Researchers measured Ta (polycrystal, annealed, commercial purity) and found that its shear modulus is 69 GPa. Researchers measured Al2O3 (300 K) and found that its shear modulus is 155 GPa. Researchers measured Mo and found that its shear modulus is 125.8 GPa. When Sn (100 K) is measured, the shear modulus is 22 GPa.